According to lab measurements, GaBr2 has a melting point of 167 °C.
According to lab measurements, Cu2ZnSnS4 (incongruent) has a melting point of 990 °C.